Experimental results

When K3AlP3O9N (cubic) is measured, the unit cell is a = 9.68 Å.